Values from experiment

formula	Young's modulus (experimental) [GPa]
Si3N4 (ceramic, hot-pressed, HS-130 grade)	310